Experimental results

When Cd (for Cd, along c) is measured, the activation energy of diffusion is 0.79 eV.
When Al (self-diffusion, approximate value, for Al) is measured, the activation energy of diffusion is 1.4 eV.
When Cu (self-diffusion, accepted value, for Cu) is measured, the activation energy of diffusion is 2.05 eV.
Researchers measured KCl (for Pb, 550 to 740 K) and found that its activation energy of diffusion is 1.1058 eV.
Researchers measured CdSe (at minimum total pressure, for Se, 973 to 1273 K) and found that its activation energy of diffusion is 2.2 eV.
When As2Se3 (amorphous, for Ag, 383 to 433 K) is measured, the activation energy of diffusion is 0.41 eV.
When Si (interstitial oxygen, above 700 C, for O) is measured, the activation energy of diffusion is 2.54 eV.
When Si (intrinsic doping conditions, for P) is measured, the activation energy of diffusion is 3.68 eV.
Researchers measured GaSb (residual activity, for Ga, 953 to 973 K) and found that its activation energy of diffusion is 3.15 eV.
When Nb (for V, 1273 to 1673 K) is measured, the activation energy of diffusion is 3.69 eV.
Researchers measured YH1.98 (high-temperature region above 330 K, from jump frequency, for H) and found that its activation energy of diffusion is 0.417 eV.
When Si (intrinsic (low dopant concentration), for As) is measured, the activation energy of diffusion is 4.08 eV.